Measured properties

Measurements on KV(SO4)2 (R-3, for K-O, 143 K) yield a bond length of 2.867 Å. Measurements on CaSiO3 (mean over SiO4 tetrahedra, for Si-O) yield a bond length of 1.626 Å. Measurements on Ba2CuO2Cl (R-3m, for Cu-O) yield a bond length of 1.8 Å. Measurements on Pb2F2O (P42/nmc, shortest Pb-F, for Pb-F) yield a bond length of 2.51 Å. Measurements on Mg2SiO4 (Pnma, forsterite, Mg(2)-O(1), one bond, for Mg-O) yield a bond length of 2.18 Å. Measurements on MnS (tetrahedral form, zincblende or wurtzite, for Mn-S) yield a bond length of 2.43 Å. Measurements on ZnSe (zincblende, for Zn-Se) yield a bond length of 2.45 Å. Measurements on Na0.873K0.027Ba0.1Nb0.855Sb0.045Ti0.1O3 (ceramic, tetragonal, for Na-O) yield a bond length of 2.789 Å. By experiment, one obtains for H2SO4 (mean S-O (not S-OH) in H2SO4 groups, for S-O) a bond length of 1.426 Å. By experiment, one obtains for PuAl4 (Imma, UAl4 type, orthorhombic, for Al-Al) a bond length of 2.55 Å. By experiment, one obtains for SiF4 (for Si-F) a bond length of 1.56 Å. Measurements on ZnO (P63mc, wurtzite, for Zn-O, along c) yield a bond length of 1.992 Å.